composition	saturation moment per atom (measured) [μB]
Ti2FeRu4RhB2	0.06
UGe2 (along a)	0.493
Fe2MnAl (Fm-3m, L2_1)	0.395
Fe3O4 (0 K)	0.586
Y3Fe4.5Zn0.5O11.5F0.5 (Ia-3d, garnet, 0 K)	0.13
Y2Fe14BH4.5 (300 K)	1.38
Er1.6Pr0.4Co13Mn4 (P63/mmc, Th2Ni17 type, 4.2 K)	0.468
TmCuSi (P63/mmc, Ni2In type)	2.03
Y2.75Mn0.25Fe4.75Ge0.25O12 (Ia-3d, garnet, extrapolated to infinite field and 0 K, 0 K)	0.184
HoCo12B6 (R-3m, at 2 T, 4 K)	0.214